FeSi2 (β, 298 K) by measurement -> heat capacity 15.79 cal/(mol K)